composition	magnetic order (experimental)
Cr2O3 (rhombohedral)	antiferromagnetic